Values from experiment

Experiments find that Al2O3 (R-3c, corundum, ruby, 0.05-1 wt% Cr2O3 doped) has a thermal conductivity of 0.384 W/(cm K).

Experiment gives NbGe2 a thermal conductivity of 0.31 W/(cm K).

Experiment gives SiC (hexagonal, approximate) a thermal conductivity of 5 W/(cm K).

Experiments find that TiC (NaCl type) has a thermal conductivity of 0.17 W/(cm K).